composition, source, mean surface energy [J/m²]
"Zn (hcp, best value, extrapolated to 0 K, 0 K)", experimental, 0.92